compound, source, microindentation hardness [kgf/mm²]
"Ag1.5In3.5Te6 (I-4, polycrystal, thiogallate)", experimental, 240
"LuB12 (Fm-3m, UB12 type, 100 g load, 10 s loading time, 293 K)", experimental, 2900
CoB2 (50 g load), experimental, 2575
"Co (film, hexagonal epsilon, electrodeposited from pyrophosphate bath)", experimental, 330
"ZnO (P63mc, (000-1) face, wurtzite, O-terminated face)", experimental, 238
"Al (99.5% pure, annealed)", experimental, 20
"CrB2 (P6/mmm, AlB2 type)", experimental, 2100
"ScB2 (P6/mmm, AlB2 type)", experimental, 1780
"ScB2 (P6/mmm, ceramic, AlB2 type, sintered, 50 g load)", experimental, 1742
MoB (50 g load), experimental, 2500
Mo3Si2 (tetragonal), experimental, 1170
CoB (50 g load), experimental, 1150
"In0.823Ga0.177As (load 20 g, extrapolated to crack-free impressions)", experimental, 438.6
ZrC (50-100 g load), experimental, 2700
ThAl3, experimental, 520
UAl2 (60 g load), experimental, 614
"ZrB2 (ceramic, hot-pressed, 30 g load)", experimental, 2252
Ni2Si (773 K), experimental, 320
"Cr2N (11.2% N, load 50 g)", experimental, 1571
LaSi (load 30-80 g), experimental, 632
Cr4B, experimental, 1350
"Fe (film, deposited at 700 °C, 298 K)", experimental, 75
TaB2 (30 g load), experimental, 2500
"RbCl (Fm-3m, (100) face, rock-salt, bulk value)", experimental, 10
"Al0.9973Si0.0027 (polycrystal, solid-solution grain in air-cooled alloy, composition from hardness calibration curve, 298 K)", experimental, 25
CaCO3, experimental, 120
"Ta2C (P-3m1, α, carbon-saturated)", experimental, 947
"ZrC (Fm-3m, B1)", experimental, 2700
HfC (load 50 g), experimental, 2913
Nb3B2 (tetragonal), experimental, 2290
NbC0.99 (load 50 g), experimental, 2170
UB2 (hexagonal), experimental, 1390